Experimental results

formula & method & Curie-Weiss temperature [K] \\
\hline
Na4Ir3O8 (cation-ordered spinel (hyper-kagome)) & experiment & -650 \\
Nd2(SO4)3 (fit with temperature-independent term) & experiment & -26 \\
Rb2FeCl5(H2O) (high-temperature analysis) & experiment & -35 \\
Dy0.6Er0.4Al2 & experiment & 43 \\
In0.96Mn0.04N (film) & experiment & -4.5 \\
NiF2(H2O)4 (77 to 293 K) & experiment & -19 \\
Mn0.088Cu0.912 (approximate, spin-glass alloy) & experiment & 9 \\
KCrF3 (fitted 85-350 K) & experiment & 0 \\
Na4Ir3O8 (hyper-kagomé) & experiment & -650 \\
YNi4B & experiment & -2.6 \\
GdCuSn (P63/mmc, CaIn2 type) & experiment & -32 \\
Gd2(SO4)3 & experiment & -0.4 \\
Pd0.99946Mn0.00054 (dilute alloy, 0.054 at.% Mn) & experiment & 0.25 \\
FeTe (tetragonal, between PbO (B10) and Cu2Sb (C38) types, nominal formula, actual composition near FeTe0.9) & experiment & -130 \\
Eu (polycrystal or average) & experiment & 100 \\
NaReF6 & experiment & -100 \\
Cr0.85S (approximate, fit above 400 K) & experiment & -650 \\
CeCr2B6 (Immm, modified Curie-Weiss fit above 77 K) & experiment & -30 \\
CoTe2 (90 to 723 K) & experiment & -540 \\
Fe0.5Co0.5Ti & experiment & 56 \\
Ru2MnGe & experiment & -46 \\
Er2(SO4)3 & experiment & -2 \\
GdFeSi3 & experiment & 35 \\
UCo2Ge2 (I4/mmm, ThCr2Si2 type) & experiment & -350 \\
PrNi2 & experiment & 4 \\
CeGa2 (P6/mmm, AlB2 type, in the basal plane) & experiment & 22 \\
CrSb (P63/mmc, NiAs type) & experiment & -200 \\
Dy & experiment & 154 \\
CdFe2O4 (spinel) & experiment & -53 \\
TbAs (Fm-3m, NaCl type) & experiment & -4 \\
Mn0.005Cu0.995 (approximate, spin-glass alloy) & experiment & 0 \\
Nd3Ni13B2 & experiment & 39 \\